{"formula": "PbTiO3 (ceramic, approximate, ceramic with PbTiO3 main phase)", "source": "lab-measured", "Poisson's ratio": 0.2}
{"formula": "CdTe", "source": "lab-measured", "Poisson's ratio": 0.4}
{"formula": "KCl (isotropic average from elastic constants, 500 K)", "source": "lab-measured", "Poisson's ratio": 0.278}
{"formula": "BaSO4 (barite)", "source": "lab-measured", "Poisson's ratio": 0.32}
{"formula": "Cr (323 K)", "source": "lab-measured", "Poisson's ratio": 0.245}
{"formula": "Si3N4 (Fd-3m, γ, 298 K)", "source": "lab-measured", "Poisson's ratio": 0.28}
{"formula": "Al2O3 (ruby, Cr-doped laser rod material)", "source": "lab-measured", "Poisson's ratio": 0.25}
{"formula": "Al (typical commercial-purity value)", "source": "lab-measured", "Poisson's ratio": 0.33}